composition & method & elastic constant C44 [GPa] \\
\hline
PbTiO3 (cubic paraelectric, 783 K) & experiment & 62 \\
Nb0.767Mo0.233 (Im-3m, bcc, 300 K) & experiment & 32 \\
Hg2Cl2 (calomel, 293 K) & experiment & 8.46 \\
GaP (F-43m, cubic ZnS structure) & experiment & 70.5 \\
Ta (298 K) & experiment & 81.8 \\
Ag (Fm-3m, fcc, 298 K) & experiment & 46.1 \\
CaF2 (fluorite, 298 K) & experiment & 33.9 \\
GaSb & experiment & 43.4 \\
LiTaO3 (trigonal, constant electric field) & experiment & 94 \\
BaF2 (Fm-3m, CaF2 type, 298 K) & experiment & 25.4 \\
ZnO (P63mc, film, wurtzite, film on Si substrate) & experiment & 44.3 \\
LiI (Fm-3m, rock salt) & experiment & 13.5 \\
SiO2 (quartz) & experiment & 56 \\
Al4SiO8 (mullite, 298 K) & experiment & 110.3 \\
Mo0.834Re0.166 (Im-3m, bcc, 300 K) & experiment & 123.7 \\
LiF (Fm-3m, rocksalt) & experiment & 63.2 \\